Measured properties

composition, source, transition pressure [GPa]
"NdSb (Fm-3m, NaCl type, to tP2-MnHg type, 298 K)", experimental, 15
"NaClO4 (between phases II and III, 293 K)", experimental, 2.8
"AgGaS2 (I-42d, to unspecified high-pressure phase, 300 K)", experimental, 4.2
"KH (Fm-3m, NaCl type, to CsCl type)", experimental, 4
"CsMnO4 (I, to II, 373 K)", experimental, 1.3
"GaPO4 (powder, low-cristobalite, to phase I', non-hydrostatic, increasing pressure, 298 K)", experimental, 1.6
"HfO2 (monoclinic, to orthorhombic ortho I, approximate, 298 K)", experimental, 5
"Yb2O3 (Ia-3, C-type, to B-type monoclinic, on compression)", experimental, 13
"Sb (rhombohedral, onset, to unidentified structure, not simple cubic, approximate, 593 K)", experimental, 6
KNO2 (324 K), experimental, 0.79
"Te (to Te-VI, 300 K)", experimental, 102
"Cs (bcc, to face-centered cubic)", experimental, 2.4
"Cs (to Cs-V, 300 K)", experimental, 10
"Si (Fd-3m, diamond, to beta-tin structure, 298 K)", experimental, 12
KNO2 (324 K), experimental, 0.78
"NH4NO3 (solid, between phases II and IV, 338.5 K)", experimental, 0.098
"Fe0.65Mg0.35CO3 (rhombohedral phase I, to orthorhombic phase II, onset at high temperature, 1500 K)", experimental, 60
"FeF2 (P42/mnm, rutile type, to CaF2 type)", experimental, 4.5
"Bi (Bi II, monoclinic, to tetragonal Bi III, 298 K)", experimental, 2.7
"GeO2 (P42/mnm, rutile, to CaCl2 type)", experimental, 27
"AlN (P63mc, wurtzite, to rock-salt (NaCl), on loading)", experimental, 14
"KCl (polymorphic transition, 298 K)", experimental, 2
GaP, experimental, 23
"Pb2CoTeO6 (trigonal, to monoclinic, approximate)", experimental, 20